Researchers measured Al2O3 (α (corundum), surface enthalpy, average over faces) and found that its mean surface energy is 2.64 J/m². When H2O (ice I (hexagonal), solid-vapour interface, 273 K) is measured, the mean surface energy is 0.109 J/m². Researchers measured W (2000 K) and found that its mean surface energy is 2.9 J/m². When KCl (at the melting point) is measured, the mean surface energy is 0.127 J/m². Researchers measured W (near the melting point) and found that its mean surface energy is 2.65 J/m². Researchers measured Cu (crystal-vapor) and found that its mean surface energy is 1.725 J/m². Researchers measured Ag (measurement temperature uncertain) and found that its mean surface energy is 1.52 J/m². Researchers measured Mg3Si4O10(OH)2 (powder, talc, filler surface in air, sum of dispersion and polar components) and found that its mean surface energy is 0.1394 J/m².